Values from experiment

Ni0.69Al0.19Fe0.12 (Pm-3m, L1_2, doped with 0.2 at.% B) by measurement -> magnetic order ferromagnetic